Researchers measured CdAl2S4 (I-4, defect chalcopyrite, to disordered NaCl-type structure) and found that its transition pressure is 14.4 GPa.
When Li2IrO3 (C2/m, α, to dimerized triclinic P-1) is measured, the transition pressure is 3.8 GPa.